Measured properties

Yb0.5Nd0.5FeO3 was studied experimentally, and its Néel temperature equals 670 K.
Ni(OH)2 was studied experimentally, and its Néel temperature equals 25.75 K.
IrMn3 (Pm-3m, L12 (AuCu3 type), depends on degree of atomic order) was studied experimentally, and its Néel temperature equals 960 K.
As measured, CeGa2 (AlB2 type, highest of four magnetic transitions; ferromagnetic below 8.4 K) is found to have a Néel temperature of 11.3 K.
As measured, CeMg is found to have a Néel temperature of 19.5 K.
As measured, NaFeO2 (β, orthorhombic) is found to have a Néel temperature of 723 K.
Fe2O3 (hematite (α)) was studied experimentally, and its Néel temperature equals 953 K.
As measured, CdCr2O4 (spinel, spiral order) is found to have a Néel temperature of 7.8 K.
As measured, MnBr2 is found to have a Néel temperature of 2.158 K.
As measured, TlFe3(SO4)2(OH)6 (jarosite) is found to have a Néel temperature of 63.5 K.
As measured, MnS is found to have a Néel temperature of 152 K.
NaSmMnWO6 (P21, higher of two magnetic transitions) was studied experimentally, and its Néel temperature equals 12 K.
As measured, PuSb (approximate; becomes ferromagnetic below about 70 K) is found to have a Néel temperature of 90 K.
As measured, Fe0.896O is found to have a Néel temperature of 203 K.
As measured, UN1.55 is found to have a Néel temperature of 94 K.
Dy (hcp) was studied experimentally, and its Néel temperature equals 179 K.
As measured, NiCl2 is found to have a Néel temperature of 49.5 K.
CuCl2(H2O)2 was studied experimentally, and its Néel temperature equals 4.3 K.
As measured, Pr0.5Sr0.5MnO3 (ferromagnetic to charge-ordered antiferromagnetic transition) is found to have a Néel temperature of 165 K.
Cu0.15Mn0.85 (powder, tetragonal, nearly cubic) was studied experimentally, and its Néel temperature equals 380 K.
ErCo2B2C was studied experimentally, and its Néel temperature equals 4 K.
As measured, UAs2 (P4/nmm, Cu2Sb type) is found to have a Néel temperature of 283 K.
ZnMnO3 (high-pressure phase) was studied experimentally, and its Néel temperature equals 18 K.
As measured, PrFeAsO (polycrystal, ZrCuSiAs type, Fe spin-density-wave ordering) is found to have a Néel temperature of 127 K.